As measured, PbCl(OH) (paralaurionite) is found to have a monoclinic angle β of 117.22 °.
CeCoGa (CeCoAl type) was studied experimentally, and its monoclinic angle β equals 104.61 °.
As measured, ThTi2O6 (α) is found to have a monoclinic angle β of 115.25 °.
Fe2Al2(UO2)2(PO4)4(SO4)(OH)2(H2O)18 (coconinoite) was studied experimentally, and its monoclinic angle β equals 106.6 °.
As measured, Mn2As2O7 (powder, thortveitite type) is found to have a monoclinic angle β of 102.76 °.
Ni52Mn25Ga23 (polycrystal, 14M martensite, 298 K) was studied experimentally, and its monoclinic angle β equals 85.863 °.
NaCa2Mg3(PO4)2(PO2(OH)2)(CO3)(OH)2(H2O)4 (girvasite) was studied experimentally, and its monoclinic angle β equals 89.5 °.
Dy4(SiS4)3 (monoclinic) was studied experimentally, and its monoclinic angle β equals 102.86 °.
As measured, Cu3Al4(PO4)2(OH)12(H2O)2 (sieleckiite, monoclinic) is found to have a monoclinic angle β of 92.88 °.
CaTiSiO5 (sphene, 298 K) was studied experimentally, and its monoclinic angle β equals 113.95 °.
As2S3 (orpiment, 298 K) was studied experimentally, and its monoclinic angle β equals 90.45 °.
As measured, Cs2Sn3Se7 (monoclinic) is found to have a monoclinic angle β of 111.92 °.